Measured properties

Experiment gives CaHAsO4(H2O) (Pbcn, at 589 nm, haidingerite, middle principal value) a refractive index of 1.602.

Experiment gives CaFe3Si2O8(OH) (Pnma, at 589 nm, ilvaite, middle principal value) a refractive index of 1.87.

Experiments find that Al2O3 (at 589 nm, corundum (sapphire), pale red gem) has a refractive index of 1.76.

Experiments find that As2S3 (at 589 nm, orpiment, greatest principal value) has a refractive index of 3.

Experiment gives UO2(NO3)2(H2O)3 (at 589 nm, least principal value) a refractive index of 1.504.

Experiments find that CaC2 (at 589 nm, middle principal value) has a refractive index of 1.75.

Experiment gives BN (at 2.91061e+06 nm, at 103 GHz) a refractive index of 2.272.

Experiment gives AlO(OH) (at 589 nm, boehmite, single value) a refractive index of 1.624.

Experiments find that BaFe2Si2O7 (at 589 nm, andremeyerite, greatest principal value) has a refractive index of 1.76.

Experiments find that SiC (at 589 nm, moissanite, hexagonal, least principal value) has a refractive index of 2.65.

Experiment gives Ca2CO3F2 (at 589 nm, middle principal value) a refractive index of 1.59.

Experiments find that TiO2 (film, approximate) has a refractive index of 2.7.

Experiments find that PbZnSiO4 (Pna21, at 589 nm, larsenite, least principal value) has a refractive index of 1.92.

Experiments find that CdCl2(H2O)2.5 (at 589 nm, monoclinic, 298 K) has a refractive index of 1.6513.

Experiment gives Al (film, at 644 nm, evaporated mirror coating) a refractive index of 1.12.

Experiment gives CdTe (at 3390 nm) a refractive index of 2.6.

Experiment gives Mn(UO2)2(PO4)2(H2O)8 (P21/c, at 589 nm, lehnerite, greatest principal value) a refractive index of 1.607.

Experiments find that KAlSi3O8 (at 589 nm, sanidine, anisotropic crystal) has a refractive index of 1.53.

Experiment gives K4Fe(CN)6 (greatest principal value) a refractive index of 1.591.

Experiments find that NaBeSi3O7(OH) (C2/c, at 589 nm, eudidymite, greatest principal value) has a refractive index of 1.549.

Experiments find that NH4Cl (Pm-3m, at 589 nm, CsCl type) has a refractive index of 1.6422.

Experiment gives PbCO3 (greatest principal value) a refractive index of 2.084.

Experiment gives BeI2 (at 589 nm, orthorhombic, greatest principal value) a refractive index of 1.988.

Experiment gives CdTe (ceramic, at 10000 nm, hot pressed) a refractive index of 2.672.